Laboratory data

composition, source, unit cell
PbSO4 (barite), experimental, "a = 8.48 Å, b = 5.398 Å, c = 6.958 Å"
NbO (simple cubic), experimental, a = 4.21 Å